Measured properties

Task: give the experimental result for HgSe.
Answer: zone-centre LO phonon 180 cm⁻¹

Q: What zone-centre LO phonon has been measured for ZnS0.816Se0.184 (lower of two LO modes)?
A: 226 cm⁻¹.

Task: give the experimental result for SiC (α, wurtzite, A1 (E parallel to c)).
Answer: zone-centre LO phonon 964 cm⁻¹

Q: What zone-centre LO phonon has been measured for SiC (P63mc, wurtzite, A1, along c, 298 K)?
A: 962 cm⁻¹.

Q: What zone-centre LO phonon has been measured for Si?
A: 525 cm⁻¹.

Q: What zone-centre LO phonon has been measured for GaAs (film, undoped cap layer on AlGaAs/GaAs heterostructure)?
A: 291 cm⁻¹.

Task: give the experimental result for ZnO (P63mc, wurtzite, E1 (E perpendicular to c)).
Answer: zone-centre LO phonon 583 cm⁻¹

Q: What zone-centre LO phonon has been measured for YbS (300 K)?
A: 272 cm⁻¹.

Q: What zone-centre LO phonon has been measured for Al0.24Ga0.76N (film, E1, in the basal plane)?
A: 790.2 cm⁻¹.

Q: What zone-centre LO phonon has been measured for NaCl?
A: 271 cm⁻¹.

Task: give the experimental result for YbS (Fm-3m, 77 K).
Answer: zone-centre LO phonon 276 cm⁻¹

Task: give the experimental result for In0.53Ga0.47As (F-43m, zincblende, InAs-type mode, 298 K).
Answer: zone-centre LO phonon 230 cm⁻¹

Q: What zone-centre LO phonon has been measured for CdSe (E1, 77 K)?
A: 214 cm⁻¹.

Q: What zone-centre LO phonon has been measured for GaN (P63mc, film, wurtzite, A1, Mg-doped, shoulder position approximate, 25 K)?
A: 741 cm⁻¹.

Q: What zone-centre LO phonon has been measured for GaN (hexagonal, A1, undoped)?
A: 734 cm⁻¹.

Task: give the experimental result for ZnS (F-43m, zincblende, 298 K).
Answer: zone-centre LO phonon 350 cm⁻¹

Q: What zone-centre LO phonon has been measured for HgTe (298 K)?
A: 147 cm⁻¹.

Q: What zone-centre LO phonon has been measured for CuI (zincblende, 40 K)?
A: 151 cm⁻¹.

Q: What zone-centre LO phonon has been measured for CdS (P63mc, wurtzite, A1, along c)?
A: 289 cm⁻¹.

Task: give the experimental result for CaF2 (film, 460 nm layer on Si, 75 deg incidence; shifts with thickness).
Answer: zone-centre LO phonon 472 cm⁻¹

Q: What zone-centre LO phonon has been measured for Ge (Fd-3m, diamond, degenerate with TO)?
A: 300 cm⁻¹.

Q: What zone-centre LO phonon has been measured for CaF2 (cubic, 298 K)?
A: 482 cm⁻¹.

Task: give the experimental result for InSb.
Answer: zone-centre LO phonon 190.5 cm⁻¹

Task: give the experimental result for FeO (Fm-3m, cubic, Fe1-xO, 298 K).
Answer: zone-centre LO phonon 526.6 cm⁻¹